Experiments find that LiH has a heat of fusion of 22.2 kJ/mol.
Experiments find that SrCl2 has a heat of fusion of 17.2 kJ/mol.
Experiments find that Mg has a heat of fusion of 8.786 kJ/mol.
Experiment gives CS2 a heat of fusion of 4.395 kJ/mol.
Experiment gives Zn (P63/mmc, hcp) a heat of fusion of 7.29 kJ/mol.
Experiments find that WCl6 (gamma) has a heat of fusion of 6.7 kJ/mol.
Experiments find that KCl has a heat of fusion of 25.52 kJ/mol.
Experiments find that BaCl2 has a heat of fusion of 15.98 kJ/mol.
Experiment gives Sb2O3 a heat of fusion of 54.95 kJ/mol.
Experiments find that Na3AlF6 (Fm-3m, β (cubic cryolite), at 1285 K, from adopted crystal and liquid enthalpies) has a heat of fusion of 110.04 kJ/mol.
Experiment gives Mo (bcc) a heat of fusion of 35.6 kJ/mol.
Experiment gives Sb a heat of fusion of 19.55 kJ/mol.
Experiments find that B2H6 has a heat of fusion of 4.47 kJ/mol.
Experiment gives ZnI2 a heat of fusion of 17 kJ/mol.
Experiment gives H2SeO4 (orthorhombic) a heat of fusion of 14.43 kJ/mol.
Experiments find that BaBr2 has a heat of fusion of 32.2 kJ/mol.